## Mo (polycrystal, conductivity, sintered, 99.5% purity)
Lab-measured results
resistivity: 5.9 μΩ cm

## Ta0.8975W0.1025 (polycrystal, annealed powder-metallurgy wire, 298 K)
Lab-measured results
resistivity: 17 μΩ cm

## TiB2 (crystal length 5 cm, 39 and 59 deg to growth axis, 298 K)
Lab-measured results
resistivity: 6.6 μΩ cm

## Cu (annealed, 293 K)
Lab-measured results
resistivity: 1.7 μΩ cm